{"formula": "Cu3Au (cubic, adiabatic, 298 K)", "source": "measured", "elastic constant C44 [GPa]": 66.3}
{"formula": "GaAs (F-43m, zinc blende, 300 K)", "source": "measured", "elastic constant C44 [GPa]": 59.4}
{"formula": "NaF", "source": "measured", "elastic constant C44 [GPa]": 28}
{"formula": "GaSb (cubic)", "source": "measured", "elastic constant C44 [GPa]": 43.22}
{"formula": "Si (Fd-3m, A4, adiabatic, 298 K)", "source": "measured", "elastic constant C44 [GPa]": 79.63}
{"formula": "PbMg0.24Nb0.48Ti0.28O3 (PMN-28%PT, orthorhombic-type constants, constant electric field)", "source": "measured", "elastic constant C44 [GPa]": 67}
{"formula": "CaF2 (Fm-3m, CaF2 type, 295.5 K)", "source": "measured", "elastic constant C44 [GPa]": 33.8}
{"formula": "GaAs (298 K)", "source": "measured", "elastic constant C44 [GPa]": 59.5}